Values from experiment

(Pb(Mg0.3333Nb0.6667)O3)0.67(PbTiO3)0.33 (domain-engineered, 298 K) by measurement -> piezoelectric coefficient d31 -1330 pC/N
Pb(Mg0.3333Nb0.6667)0.67Ti0.33O3 by measurement -> piezoelectric coefficient d31 -920 pC/N
AlN (film) by measurement -> piezoelectric coefficient d31 -2.65 pC/N
ZnO (P63mc, wurtzite, bulk) by measurement -> piezoelectric coefficient d31 -5.2 pC/N
PbLi0.015Mg0.0198Nb0.0852Zr0.44Ti0.44O3 (ceramic, 0.7 wt% MnO2 added, poled, density 7.88 g/cm3, dry milled after calcination) by measurement -> piezoelectric coefficient d31 -50 pC/N
Na0.5K0.5NbO3 (ceramic) by measurement -> piezoelectric coefficient d31 -51 pC/N
BaTiO3 (tetragonal, poled, 293 K) by measurement -> piezoelectric coefficient d31 -78.4 pC/N
Ba(NO2)2(H2O) (hexagonal) by measurement -> piezoelectric coefficient d31 -1.73 pC/N
Pb0.6Ba0.4Nb2O6 (ceramic) by measurement -> piezoelectric coefficient d31 -56.7 pC/N
BaTiO3 by measurement -> piezoelectric coefficient d31 -34.5 pC/N
Bi2ZnB2O7 (orthorhombic, 298 K) by measurement -> piezoelectric coefficient d31 2.5 pC/N
BaTiO3 (ceramic, 293 K) by measurement -> piezoelectric coefficient d31 -85 pC/N
PbZn0.3033Nb0.6067Ti0.09O3 (tetragonal perovskite, transverse, poled along pseudocubic [111], 403 K) by measurement -> piezoelectric coefficient d31 -352 pC/N
ZnO by measurement -> piezoelectric coefficient d31 -5.12 pC/N
KB5O8(H2O)4 by measurement -> piezoelectric coefficient d31 -5.4 pC/N
BaTiO3 (tetragonal perovskite, single domain, strongly polarized, 298 K) by measurement -> piezoelectric coefficient d31 -36.7 pC/N